composition, source, unit cell
"W2B5 (P63/mmc, W2B5 type)", measured, "a = 2.984 Å, c = 13.87 Å"
"ThC2 (Fm-3m, CaF2 type, slightly carbon-deficient ThC2-x, 2173 K)", measured, a = 5.808 Å